Experimental results

BaS was studied experimentally, and its pressure derivative of the bulk modulus equals 5.5. CsAl(SO4)2(H2O)12 (adiabatic modulus, 298 K) was studied experimentally, and its pressure derivative of the bulk modulus equals 6. NaCl (isothermal pressure derivative of adiabatic modulus, 298 K) was studied experimentally, and its pressure derivative of the bulk modulus equals 5.3. As measured, NaF (isothermal pressure derivative of adiabatic modulus, 298 K) is found to have a pressure derivative of the bulk modulus of 5.2. As measured, CsI (isothermal) is found to have a pressure derivative of the bulk modulus of 4.5. As measured, CdO is found to have a pressure derivative of the bulk modulus of 5.7. As measured, PbBi2S4 (Pnma, galenobismutite, third-order Birch-Murnaghan fit to 20.9 GPa) is found to have a pressure derivative of the bulk modulus of 5. LiI was studied experimentally, and its pressure derivative of the bulk modulus equals 4.3. Si (Fd-3m, polycrystal, Type II clathrate Si136, 298 K) was studied experimentally, and its pressure derivative of the bulk modulus equals 5.2. Fe (Im-3m, α, bcc, adiabatic) was studied experimentally, and its pressure derivative of the bulk modulus equals 6. Er was studied experimentally, and its pressure derivative of the bulk modulus equals 3.5. As measured, UN is found to have a pressure derivative of the bulk modulus of 6.3. Ge was studied experimentally, and its pressure derivative of the bulk modulus equals 4.5. As measured, Fe3O4 (Fd-3m, magnetite) is found to have a pressure derivative of the bulk modulus of 5.5. CsBr (Pm-3m, CsCl type, adiabatic, 286 K) was studied experimentally, and its pressure derivative of the bulk modulus equals 5.4. As measured, W7Re13B (cubic, 3rd order Birch-Murnaghan fit, 298 K) is found to have a pressure derivative of the bulk modulus of 5.5. As measured, NH4ClO4 (orthorhombic, third-order Birch-Murnaghan fit to 3 GPa) is found to have a pressure derivative of the bulk modulus of 11. As measured, Gd (equation-of-state fit to 106 GPa) is found to have a pressure derivative of the bulk modulus of 4.3. PbTe (6-coordinate) was studied experimentally, and its pressure derivative of the bulk modulus equals 5.4. CdTe (F-43m, zincblende) was studied experimentally, and its pressure derivative of the bulk modulus equals 6.4. As measured, NiFe2O4 (Fd-3m, spinel) is found to have a pressure derivative of the bulk modulus of 4.4. B4C (ceramic, ultrasonic to 0.2 GPa, sample density 2514 kg/m3, 298 K) was studied experimentally, and its pressure derivative of the bulk modulus equals 4.7. As measured, NaCl (Fm-3m, rock salt, isothermal modulus, 298 K) is found to have a pressure derivative of the bulk modulus of 5.4.